Measured properties

## PbMg0.2367Nb0.4733Ti0.29O3 ([001] poled, constant field)
Experimental results
elastic constant C12: 111 GPa

## Na (Im-3m, bcc, adiabatic, 299 K)
Experimental results
elastic constant C12: 6.47 GPa

## NaF (300 K)
Experimental results
elastic constant C12: 24.59 GPa

## CdS (hexagonal, constant electric field)
Experimental results
elastic constant C12: 53.2 GPa